Measured properties

Researchers measured LiAs (monoclinic) and found that its unit cell is a = 5.79 Å, b = 5.24 Å, c = 10.7 Å.
When CeS (Fm-3m, B1) is measured, the unit cell is a = 5.78 Å.
Researchers measured NaAl3(PO4)2(OH)4 (brazilianite) and found that its unit cell is a = 11.19 Å, b = 10.08 Å, c = 7.06 Å.
Researchers measured LaFeO3 (ceramic, orthorhombic perovskite, 298 K) and found that its unit cell is a = 5.56 Å, b = 7.85 Å, c = 5.55 Å.
Researchers measured Al0.998Be0.002 (Fm-3m, fcc (A1), solid solution at solubility limit) and found that its unit cell is a = 4.05 Å.
When LaS (cubic) is measured, the unit cell is a = 5.85 Å.
When HCs3(TiO)4(GeO4)3(H2O)4 (tetragonal pharmacosiderite) is measured, the unit cell is c = 7.97 Å.
Researchers measured Na2SnSe3 (orthorhombic) and found that its unit cell is a = 13.97 Å.
Researchers measured NaCoF3 (orthorhombic, 298 K) and found that its unit cell is b = 5.6 Å, c = 7.79 Å.
When LiEr9(SiO4)6O2 (P63/m, powder, apatite) is measured, the unit cell is a = 9.32 Å, c = 6.7 Å.
Researchers measured LiTi2(PO4)3 and found that its unit cell is a = 8.51 Å, c = 20.87 Å.
Researchers measured Sn (β (white tin, tetragonal), 298 K) and found that its unit cell is a = 5.83 Å, c = 3.18 Å.
When Na0.7V6O15 (bannermanite) is measured, the unit cell is a = 15.41 Å, b = 3.62 Å, c = 10.07 Å.
When Ca2Mg11(CO3)9(HCO3)4(OH)4(H2O)6 (sergeevite) is measured, the unit cell is a = 19.01 Å, c = 7.82 Å.
Researchers measured Y2Rh3Ge5 (Lu2Co3Si5 type) and found that its unit cell is a = 9.96 Å, b = 12.04 Å, c = 5.82 Å.
When Rh0.5Cr0.5 (P63/mmc, ε hcp, quenched from 900 °C) is measured, the unit cell is a = 2.67 Å, c = 4.27 Å.